Values from experiment

Al (298 K) | measured | shear modulus 24.52 GPa